Experimental results

Q: What electron mass has been measured for GaN (wurtzite)?
A: 0.22 m_e.

Q: What electron mass has been measured for SiC (F-43m, 3C, conductivity)?
A: 0.32 m_e.

Q: What electron mass has been measured for Bi2Te3 (R-3m, density-of-states)?
A: 0.27 m_e.

Task: give the experimental result for InAs (zone-centre conduction band minimum).
Answer: electron mass 0.024 m_e